By experiment, one obtains for Fe0.311Ni0.689 (100 K) a resistivity of 5.97 μΩ cm.